SiC (6H, deep B centre, doublet component, B-diffused, for B) by measurement -> defect level above the valence band 0.73 eV
GaN (one of four Zn-related levels, for Zn) by measurement -> defect level above the valence band 0.57 eV
Ge (acceptor, second of three levels, for Pt) by measurement -> defect level above the valence band 0.2 eV
Si (acceptor, X centre (acceptor-carbon complex), for B-C complex) by measurement -> defect level above the valence band 0.037 eV
Si (second donor level (+/++), p-type, electron-irradiated, for vacancy) by measurement -> defect level above the valence band 0.13 eV
InP (acceptor, substitutional, for Mn) by measurement -> defect level above the valence band 0.21 eV
Si (acceptor level, optical threshold of hole photoionisation, for Au, 80 K) by measurement -> defect level above the valence band 0.61 eV
Ge (donor, for Au) by measurement -> defect level above the valence band 0.04 eV
Si (1.1e+18 carriers per cm³, acceptor, lowered by heavy doping, for B) by measurement -> defect level above the valence band 0.0172 eV
ZnSe (2+/1+ charge transition, approximate, low temperature, for Cr) by measurement -> defect level above the valence band 2 eV
InSb (acceptor, activation energy, for Mn) by measurement -> defect level above the valence band 0.0095 eV
GaAs (upper level of double donor, optical threshold, for As antisite) by measurement -> defect level above the valence band 0.75 eV